## LiBr (Fm-3m, NaCl structure)
Measured results
melting point: 550 °C

## Fe (approximate, high-purity vacuum-melted iron)
Measured results
melting point: 1539 °C

## Zn (normal freezing point, very pure)
Measured results
melting point: 419.5 °C

## Ni2B
Measured results
melting point: 1100 °C

## Ba(OH)2(H2O)8 (incongruent)
Measured results
melting point: 78 °C

## RbO2
Measured results
melting point: 412 °C

## BaTiO3
Measured results
melting point: 1625 °C

## Th3Si5
Measured results
melting point: 1745 °C